MnB (for Mn) by measurement -> effective paramagnetic moment 2.7 μB
PrCo2Ge2 (I4/mmm, for Pr) by measurement -> effective paramagnetic moment 2.9 μB
Cr(NH3)6Cl2 (high-spin, for Cr, 298 K) by measurement -> effective paramagnetic moment 4.85 μB
NaO2 (per O2- ion, for O, 293 K) by measurement -> effective paramagnetic moment 2.07 μB